Measured properties

## GaAs (doping 1e16 cm-3, 300 K)
Measured results
electron mobility: 5000 cm²/(V s)

## CdO (film, 2.7e+20 carriers per cm³, n-type, LPCVD film deposited at 150 C)
Measured results
electron mobility: 5.9 cm²/(V s)

## Ge (relatively pure material, 300 K)
Measured results
electron mobility: 3900 cm²/(V s)

## NbCoSb (polycrystal, 6e+21 carriers per cm³, half-Heusler, n-type, hot pressed at 1000 C, 94% dense, Hall, 298 K)
Measured results
electron mobility: 3.6 cm²/(V s)

## GaAs (film, undoped n-type epitaxial layer, AsH3 vapour-phase growth, highest value, impurity-limited, 77 K)
Measured results
electron mobility: 82000 cm²/(V s)

## ZnO (drift, 300 K)
Measured results
electron mobility: 200 cm²/(V s)

## PbTe (maximum value, Hall, 300 K)
Measured results
electron mobility: 1730 cm²/(V s)

## CuInSe2 (I-42d, 4e+17 carriers per cm³, chalcopyrite, n-type, annealed under minimum S or Se pressure, 298 K)
Measured results
electron mobility: 320 cm²/(V s)

## SiC (P63mc, 6H, doping 1e16 cm-3, in the basal plane, 298 K)
Measured results
electron mobility: 360 cm²/(V s)

## GaP (7.4e+17 carriers per cm³, n-type, 293 K)
Measured results
electron mobility: 105 cm²/(V s)

## SnO2 (1e+18 carriers per cm³, Sb-doped, Hall, 298 K)
Measured results
electron mobility: 150 cm²/(V s)

## GaAs (cubic, 298 K)
Measured results
electron mobility: 9000 cm²/(V s)